## Mg5(SiO4)2F2 (at 589 nm, chondrodite, middle principal value)
Experimental results
refractive index: 1.6